Experimental results

| formula | density [g/cm³], measured |
|---|---|
| Rh50Al41Cu9 (Pm-3m, CsCl-type B2) | 8.6 |
| Fe2(SO4)3(H2O)10 (quenstedtite) | 2.1 |
| Te8O10(PO4)4 (P21/c) | 4.9 |
| PbMoO4 (wulfenite, specific gravity of natural mineral) | 6.8 |